Experimental results

Zr2PbC (polycrystal) by measurement -> Vickers hardness 3.2 GPa
Fe3C (298 K) by measurement -> Vickers hardness 12 GPa
SiC (ceramic, sintered, 1 kg load, 293 K) by measurement -> Vickers hardness 32 GPa
MgAl2O4 (Fd-3m, ceramic, spinel, spark plasma sintered at 1300 C, 99.93% dense, grain size about 250 nm) by measurement -> Vickers hardness 18 GPa